Experimental results

Researchers measured SrBr0.6I1.4 (liquidus minimum of solid solution) and found that its melting point is 470 °C.
When ClF (solid) is measured, the melting point is -157 °C.
Researchers measured NaO2 (cubic) and found that its melting point is 552 °C.
When KNO3 is measured, the melting point is 330 °C.
When LiEu(SO4)2 (incongruent) is measured, the melting point is 780 °C.
When K4As2O7 is measured, the melting point is 996 °C.
When Te (rounded to nearest 10 C) is measured, the melting point is 450 °C.
When Bi2Se3 is measured, the melting point is 710 °C.
Researchers measured Al6Si2O13 (mullite, incongruent, to corundum and melt) and found that its melting point is 1810 °C.
When Al6Si2O13 (reported as barely congruent) is measured, the melting point is 1830 °C.
Researchers measured Ba4Ge3Se9Br2 (hexagonal, congruent) and found that its melting point is 731 °C.
Researchers measured CdSe and found that its melting point is 1268 °C.
Researchers measured Ni12P5 and found that its melting point is 1115 °C.
Researchers measured KAsF6 and found that its melting point is 400 °C.
When MnI2 (in vacuum) is measured, the melting point is 638 °C.
When Ba3(FeF6)2 (congruent) is measured, the melting point is 975 °C.
Researchers measured YAlO3 (orthorhombic perovskite (YAP)) and found that its melting point is 1875 °C.
When GeH3SiF2SiF2H is measured, the melting point is -4 °C.
When Zn3(PO4)2 (P21/c, β) is measured, the melting point is 1060 °C.
Researchers measured Pu2Th (orthorhombic, incongruent (peritectic)) and found that its melting point is 610 °C.
When CsMnBr3 (P63/mmc, CsNiCl3 type) is measured, the melting point is 554 °C.
When NiCl2 (above 1 atm sublimation point) is measured, the melting point is 1001 °C.
When Gd5Si3 (solidification temperature) is measured, the melting point is 1545 °C.
When Pd (fcc) is measured, the melting point is 1554 °C.